Laboratory data

SiO2 (α-quartz) | experimental | elastic constant C14 -18.064 GPa
LiTaO3 (trigonal) | experimental | elastic constant C14 -10.4 GPa
Hg (rhombohedral, adiabatic, 83 K) | experimental | elastic constant C14 4.7 GPa
Ag3AsS3 (proustite) | experimental | elastic constant C14 -0.16 GPa
Fe2O3 (R-3c, α, 300 K) | experimental | elastic constant C14 -13 GPa
Ba3B6O12 (β, 298 K) | experimental | elastic constant C14 12.3 GPa
SiO2 (α quartz) | experimental | elastic constant C14 -18 GPa
Be2SiO4 (R-3, phenacite, 298 K) | experimental | elastic constant C14 0.1 GPa
LiTaO3 (constant electric field, 298 K) | experimental | elastic constant C14 -11 GPa
Fe2O3 (R-3c, hematite, sample quality questionable, 298 K) | experimental | elastic constant C14 -13 GPa
SiO2 (α-quartz) | experimental | elastic constant C14 -18.1 GPa
AlPO4 (trigonal, 293 K) | experimental | elastic constant C14 -12.7 GPa
Ca3(VO4)2 (R3c, II, trigonal) | experimental | elastic constant C14 4.48 GPa
AlPO4 (298 K) | experimental | elastic constant C14 -12.71 GPa
LiNbO3 (trigonal, constant electric field) | experimental | elastic constant C14 9 GPa
La3Ga5SiO14 (langasite, 298 K) | experimental | elastic constant C14 14.42 GPa